Cu2SO4 (298 K) | lab-measured | formation enthalpy -179.6 kcal/mol
TiBr3 (R-3, BiI3 type, 298 K) | lab-measured | formation enthalpy -131.5 kcal/mol
ScCl3(H2O)6 (298 K) | lab-measured | formation enthalpy -666.6 kcal/mol
CdSeO3 (298 K) | lab-measured | formation enthalpy -139.1 kcal/mol
PtS2 (298 K) | lab-measured | formation enthalpy -27.8 kcal/mol
VCl2 (P-3m1, CdI2 type, 298 K) | lab-measured | formation enthalpy -110 kcal/mol
Mn4Si7 (tetragonal, 298 K) | lab-measured | formation enthalpy -73.7 kcal/mol
KHg4 (298 K) | lab-measured | formation enthalpy -21.5 kcal/mol
KH (298 K) | lab-measured | formation enthalpy -13.8 kcal/mol
CoSb (298 K) | lab-measured | formation enthalpy -10 kcal/mol
In2O3 (298 K) | lab-measured | formation enthalpy -221.5 kcal/mol
NiSO4(H2O)6 (β (blue, monoclinic)) | lab-measured | formation enthalpy -638.7 kcal/mol
K2SiO3 (298 K) | lab-measured | formation enthalpy -365.9 kcal/mol
Mo2S3 (298 K) | lab-measured | formation enthalpy -102 kcal/mol
LiIO3 (298 K) | lab-measured | formation enthalpy -120.31 kcal/mol
NaCd2 (298 K) | lab-measured | formation enthalpy -7 kcal/mol